[experimental] FeAsO4(H2O)2 (scorodite): unit cell = b = 10.33 Å, c = 8.94 Å